Values from experiment

[experimental] Mo (film, approximate, typical thin film): resistivity = 8 μΩ cm
[experimental] Cd (at standard temperature, along c): resistivity = 7.79 μΩ cm
[experimental] Cd (hcp, 295 K): resistivity = 7.27 μΩ cm
[experimental] Ta (293 K): resistivity = 12.3 μΩ cm
[experimental] Cu (film, electrodeposited): resistivity = 1.78 μΩ cm
[experimental] Ag (soft (annealed), 273 K): resistivity = 1.5 μΩ cm
[experimental] Cd (electrical conductivity, 293 K): resistivity = 7.3 μΩ cm
[experimental] Ce (300 K): resistivity = 87 μΩ cm
[experimental] TiSi2 (298 K): resistivity = 20 μΩ cm
[experimental] Cu (pure, 273 K): resistivity = 1.53 μΩ cm
[experimental] Cr (standard conditions): resistivity = 12.9 μΩ cm
[experimental] Al71Pd20Re9 (icosahedral quasicrystal, 298 K): resistivity = 2220 μΩ cm
[experimental] CeC2 (273 K): resistivity = 82.1 μΩ cm
[experimental] Th (fcc, 293 K): resistivity = 15.3 μΩ cm
[experimental] Pt0.552Rh0.448 (293 K): resistivity = 19.4 μΩ cm
[experimental] Hg (solid, solid at melting point, along c, 234.2 K): resistivity = 18.4 μΩ cm
[experimental] Ho (298 K): resistivity = 87 μΩ cm
[experimental] Mn (under normal conditions): resistivity = 144 μΩ cm
[experimental] Na (conductivity, high purity, approximate, 300 K): resistivity = 4.69 μΩ cm
[experimental] Zr3Al (293 K): resistivity = 93 μΩ cm
[experimental] Ta2N (hexagonal): resistivity = 220 μΩ cm
[experimental] TiSi2 (silicide on bulk Si): resistivity = 17 μΩ cm
[experimental] Re (273 K): resistivity = 18.6 μΩ cm
[experimental] Sn (293 K): resistivity = 11.63 μΩ cm